{"formula": "Pb0.497Tl0.503 (polycrystal, for Tl, 479 to 596 K)", "source": "experimental", "diffusion prefactor D0 [cm²/s]": 0.091}
{"formula": "KCl (lattice diffusion, for Cl)", "source": "experimental", "diffusion prefactor D0 [cm²/s]": 2.1}
{"formula": "Si (for As)", "source": "experimental", "diffusion prefactor D0 [cm²/s]": 0.5}
{"formula": "Cu (for Zn)", "source": "experimental", "diffusion prefactor D0 [cm²/s]": 0.34}
{"formula": "Ag0.951Cd0.049 (for Ag, 773 to 1073 K)", "source": "experimental", "diffusion prefactor D0 [cm²/s]": 0.03}
{"formula": "Si (intrinsic (low dopant concentration), for As)", "source": "experimental", "diffusion prefactor D0 [cm²/s]": 24}
{"formula": "TaC (for C, 2373 to 2923 K)", "source": "experimental", "diffusion prefactor D0 [cm²/s]": 1.4}
{"formula": "Ni0.507Al0.493 (δ, for Co, 1423 to 1623 K)", "source": "experimental", "diffusion prefactor D0 [cm²/s]": 58}
{"formula": "Si (for Fe, 1373 to 1523 K)", "source": "experimental", "diffusion prefactor D0 [cm²/s]": 0.0062}
{"formula": "Ti (Im-3m, β, above about 1200 C, for Fe)", "source": "experimental", "diffusion prefactor D0 [cm²/s]": 15}
{"formula": "Fe (Fm-3m, γ, for D, 1203 to 1393 K)", "source": "experimental", "diffusion prefactor D0 [cm²/s]": 0.0049}
{"formula": "Ni (fcc, assessed from compiled data, bulk lattice diffusion, for Ni, 298 to 1728 K)", "source": "experimental", "diffusion prefactor D0 [cm²/s]": 2.3}
{"formula": "TiO2 (in air, for Ti, along a)", "source": "experimental", "diffusion prefactor D0 [cm²/s]": 0.0024}
{"formula": "Ni (dilute, for Si)", "source": "experimental", "diffusion prefactor D0 [cm²/s]": 11}
{"formula": "Al (Fm-3m, fcc, for Cu)", "source": "experimental", "diffusion prefactor D0 [cm²/s]": 0.15}
{"formula": "Zr (Im-3m, polycrystal, β, second of two Arrhenius terms listed, for Mo, 1173 to 1908 K)", "source": "experimental", "diffusion prefactor D0 [cm²/s]": 2.6}
{"formula": "Si3N4 (polycrystal, α, for Si)", "source": "experimental", "diffusion prefactor D0 [cm²/s]": 0.02}
{"formula": "Ti (polycrystal, β, for U, 1188 to 1298 K)", "source": "experimental", "diffusion prefactor D0 [cm²/s]": 0.002}
{"formula": "Ge (interstitial diffusion, for Cu)", "source": "experimental", "diffusion prefactor D0 [cm²/s]": 0.004}
{"formula": "Ni (low concentration, for Al)", "source": "experimental", "diffusion prefactor D0 [cm²/s]": 1.9}
{"formula": "GaAs (undoped, intrinsic, As-rich (about 1 atm As), for Ga)", "source": "experimental", "diffusion prefactor D0 [cm²/s]": 0.64}
{"formula": "Cd (for Cd, along c)", "source": "experimental", "diffusion prefactor D0 [cm²/s]": 0.05}
{"formula": "Nb0.15Zr0.85 (polycrystal, for Nb, 1473 to 1773 K)", "source": "experimental", "diffusion prefactor D0 [cm²/s]": 0.55}
{"formula": "Ca3Si2O7 (β, for Ca, 1273 to 1533 K)", "source": "experimental", "diffusion prefactor D0 [cm²/s]": 0.01}
{"formula": "Ni (for Au, 1173 to 1373 K)", "source": "experimental", "diffusion prefactor D0 [cm²/s]": 2}
{"formula": "ZrO2 (for O, 1073 to 1273 K)", "source": "experimental", "diffusion prefactor D0 [cm²/s]": 0.0097}
{"formula": "V (for V, 997 to 1915 K)", "source": "experimental", "diffusion prefactor D0 [cm²/s]": 0.29}
{"formula": "Mg1.8Fe0.2SiO4 (olivine, normalised to oxygen fugacity 1e-7 Pa, for Ni, along c)", "source": "experimental", "diffusion prefactor D0 [cm²/s]": 3.84e-05}
{"formula": "Fe0.95V0.05 (α, chemical diffusion, for V, 1223 to 1523 K)", "source": "experimental", "diffusion prefactor D0 [cm²/s]": 1.9}
{"formula": "Fe (α, paramagnetic, for Fe)", "source": "experimental", "diffusion prefactor D0 [cm²/s]": 1.9}
{"formula": "Si (intrinsic, for C)", "source": "experimental", "diffusion prefactor D0 [cm²/s]": 1.9}
{"formula": "Au (for Ge, 1010 to 1287 K)", "source": "experimental", "diffusion prefactor D0 [cm²/s]": 0.073}